U (589 K) | measured | thermal conductivity 31 W/(m K)
W (273 K) | measured | thermal conductivity 170 W/(m K)